Some typical values of the band gap are 0 eV for LuRh₂ and 3.8 eV for LuVO₄.